Reported measurements

compound	magnetic order (measured)
ErPd2Ge (Pnma, Fe3C type)	antiferromagnetic
Sc2FeIr5B2	antiferromagnetic
EuTi0.9Nb0.1O3 (film)	ferromagnetic
PrNi2Si2 (incommensurate amplitude-modulated, moments along c)	antiferromagnetic
AuMnSb (F-43m, C1_b half-Heusler)	ferromagnetic
PuC (carbon-deficient monocarbide PuC1-x)	antiferromagnetic
Nd0.45Sr0.55MnO3 (Pnma, layered structure, Mn spins, metallic)	antiferromagnetic
FeTe (tetragonal)	antiferromagnetic
GdRhSi (Pnma, TiNiSi type)	ferromagnetic
BiFeO3 (R3c, incommensurate cycloidal modulation, weak local canting)	antiferromagnetic
FeV (Pm-3m, CuZn type, ordered state)	ferromagnetic
ThFe5 (P6/mmm, CaCu5 type)	ferrimagnetic
ErGa2 (P6/mmm, AlB2 type)	antiferromagnetic
Pr0.5Sr0.5MnO3 (perovskite)	antiferromagnetic
Lu2Fe17 (ground state at 5 K; incommensurate helimagnetic above 150 K)	ferromagnetic
NdRh4B4	antiferromagnetic